Laboratory data

## Si (polycrystal, indentation modulus, as-grown fluidized-bed granules)
Experimental results
Young's modulus: 164 GPa

## SiC (F-43m, polycrystal, beta, CVD, 298 K)
Experimental results
Young's modulus: 465 GPa